## InSb (F-43m, zinc blende, approximate, low temperature)
Experimental results
spin-orbit splitting of the valence band: 0.8 eV